Measured properties

CaLa2S4 (ceramic, described as glass-ceramic) | experimental | Poisson's ratio 0.26
Li (83 K) | experimental | Poisson's ratio 0.359
Mg | experimental | Poisson's ratio 0.32
BAs (F-43m, zincblende) | experimental | Poisson's ratio 0.22
Fe (soft iron, 293 K) | experimental | Poisson's ratio 0.293
UO2 (Fm-3m, polycrystal, fluorite, 298 K) | experimental | Poisson's ratio 0.31
Se (amorphous, 293 K) | experimental | Poisson's ratio 0.322
Cu (film) | experimental | Poisson's ratio 0.352
Fe60Ni20B20 (amorphous, 298 K) | experimental | Poisson's ratio 0.365
H2O (ice, typical value) | experimental | Poisson's ratio 0.36
Si (Fd-3m, (111) face, diamond structure) | experimental | Poisson's ratio 0.26
SrF2 (Fm-3m, fluorite, from stiffness constants, along [100]) | experimental | Poisson's ratio 0.26
In | experimental | Poisson's ratio 0.455
BeO (P63mc, wurtzite, Hill average from single-crystal constants, 298 K) | experimental | Poisson's ratio 0.204
Ni80P20 (amorphous, film, nu12, in-plane, electroless film, in the basal plane, 303 K) | experimental | Poisson's ratio 0.41
Pd (polycrystal, polycrystalline average) | experimental | Poisson's ratio 0.38